Measured properties

composition & method & surface energy [J/m²] \\
\hline
Si ((111) face, approximate value, cryogenic measurement, 77 K) & experiment & 1.2 \\
KCl ((100) face, NaCl structure) & experiment & 0.11 \\
Si (Fd-3m, (111) face, diamond, given as cleavage energy) & experiment & 1.1 \\
CaCO3 ((1010) face, low temperature) & experiment & 0.23 \\
MgO (fracture surface energy, in liquid N2, 77 K) & experiment & 1.5 \\
NaCl (fracture surface energy by cleavage, in liquid N2, 77 K) & experiment & 0.3 \\
NaCl ((100) face, 298 K) & experiment & 0.3 \\
Zn ((0001) face, in liquid nitrogen, 77 K) & experiment & 0.57 \\
KCl (Fm-3m, (100) face, NaCl structure) & experiment & 0.2 \\
Si (solid-vapour) & experiment & 1.2 \\
SiO2 ((10-11) face, quartz, 298 K) & experiment & 0.45 \\
Cu ((100) face, surface free energy, in O2 atmosphere, 1200 K) & experiment & 0.97 \\
MgO ((100) face, in air, 298 K) & experiment & 1.1 \\